Experimental results

In the laboratory, Cu (electrolytic, 99.95% Cu, 293 K) shows a linear thermal expansion coefficient of 17 10⁻⁶/K.
In the laboratory, Cd (along c, 100 K) shows a linear thermal expansion coefficient of 60 10⁻⁶/K.
In the laboratory, LiF (Fm-3m, NaCl structure, 283 K) shows a linear thermal expansion coefficient of 33 10⁻⁶/K.
According to lab measurements, Ti (commercially pure, 298 K) has a linear thermal expansion coefficient of 8.8 10⁻⁶/K.